Fe1.875Cr0.125O3 (α (haematite), sextet, for Fe, 300 K) by measurement -> hyperfine field 52 T
Fe0.861Mn0.139 (polycrystal, bcc, Fe with 1 Mn nearest neighbour, for Fe, 298 K) by measurement -> hyperfine field 30.7 T
BaFe12O19 (P63/mmc, magnetoplumbite, 2b site, for Fe, 298 K) by measurement -> hyperfine field 40.9 T
YCo12B6 (18h site, for Co, 4.2 K) by measurement -> hyperfine field 7.55 T
Fe0.55Ni0.45 (fcc, mean of hyperfine field distribution, disordered alloy, for Fe) by measurement -> hyperfine field 30.3 T
Ba3Co2Fe24O41 (polycrystal, Z-type hexaferrite, average over sites, for Fe, 4.2 K) by measurement -> hyperfine field 55 T
Co0.993Au0.007 (isolated Au impurity in ferromagnetic Co, for Au, 11 K) by measurement -> hyperfine field 86 T
Ba(Fe0.961Rh0.039)2As2 (for Fe, 0 K) by measurement -> hyperfine field 2.23 T
ErFe4B (2c site, for Fe, 77 K) by measurement -> hyperfine field 24.6 T
LaMnO3 (from low-temperature nuclear hyperfine specific heat, for Mn) by measurement -> hyperfine field 36 T
FePt (polycrystal, L1_0, phase in multiphase ribbon annealed at 700 C, for Fe, 298 K) by measurement -> hyperfine field 27.5 T
FePO4 (α, Fe(III) site, for Fe, 4.2 K) by measurement -> hyperfine field 51.36 T
Na3RuO4 (for Ru) by measurement -> hyperfine field 58.7 T
Gd2Fe14C (4g site, at maximum spin-echo amplitude, for C, 4.2 K) by measurement -> hyperfine field 2.38 T
Gd3Fe5O12 (Ia-3d, polycrystal, garnet, tetrahedral d site, for Fe, 298 K) by measurement -> hyperfine field 40.2 T
Ce3Fe25Cr4 (Fe site type 5, for Fe, 4.2 K) by measurement -> hyperfine field 12.7 T